Measured properties

As measured, La (polycrystal, 1173 K) is found to have a resistivity of 126 μΩ cm.

Al (293 K) was studied experimentally, and its resistivity equals 2.9 μΩ cm.

As measured, Sn (298 K) is found to have a resistivity of 13 μΩ cm.

As measured, Cu0.903Zn0.097 (Fm-3m, α (fcc)) is found to have a resistivity of 3.9 μΩ cm.